Measured properties

Experiment gives Mn3B4 (298 K) a microindentation hardness of 19.6 GPa.